Task: give the experimental result for CoAsS (cobaltite, average for natural mineral samples).
Answer: density 6.1 g/cm³

Q: What density has been measured for MoB4 (P63/mmc)?
A: 6.176 g/cm³.

Task: give the experimental result for RbCd4Ga5S12 (hexagonal axes, rhombohedral, calculated from X-ray cell).
Answer: density 4.085 g/cm³

Task: give the experimental result for Al2SiO5 (andalusite).
Answer: density 3.15 g/cm³

Q: What density has been measured for Nb (Im-3m, bcc, 293 K)?
A: 8.57 g/cm³.

Q: What density has been measured for Tb?
A: 8.234 g/cm³.

Task: give the experimental result for Ni3Si.
Answer: density 7.87 g/cm³

Task: give the experimental result for Zn(ReO4)2.
Answer: density 5.46 g/cm³

Q: What density has been measured for LiClO4 (298 K)?
A: 2.4284 g/cm³.

Task: give the experimental result for SiO2 (amorphous, before irradiation, 298 K).
Answer: density 2.204 g/cm³

Q: What density has been measured for Ca2SiO4 (powder, γ)?
A: 2.96 g/cm³.

Task: give the experimental result for Na2H2P2O7(H2O)6.
Answer: density 1.848 g/cm³

Q: What density has been measured for SiO2 (α-quartz (low quartz))?
A: 2.65 g/cm³.

Q: What density has been measured for C (P63/mmc, graphite, ideal X-ray density)?
A: 2.266 g/cm³.

Task: give the experimental result for (ZrO2)0.9032(Gd2O3)0.0968.
Answer: density 6.4913 g/cm³

Task: give the experimental result for Ag8SnSe6 (cubic).
Answer: density 7.06 g/cm³

Task: give the experimental result for (NH4)2MnF5 (Pnma, 298 K).
Answer: density 2.297 g/cm³

Task: give the experimental result for Fe (polycrystal, Armco iron, commercial purity).
Answer: density 7.85 g/cm³

Task: give the experimental result for Ho2Si2O7 (P21/c, powder, type D (monoclinic), 293 K).
Answer: density 5.76 g/cm³

Q: What density has been measured for KAl2(AlSi3O10)(OH)2 (muscovite)?
A: 2.84 g/cm³.

Task: give the experimental result for W (polycrystal, wire or filament).
Answer: density 19.3 g/cm³

Q: What density has been measured for NaMg2Fe5(SO4)7(OH)6(H2O)33 (R-3, slavikite, from X-ray cell)?
A: 1.9 g/cm³.

Task: give the experimental result for RbBr.
Answer: density 3.36 g/cm³

Q: What density has been measured for Ba(UO2)3(SeO3)2(OH)4(H2O)3 (Pmna, guilleminite, measured specific gravity)?
A: 4.88 g/cm³.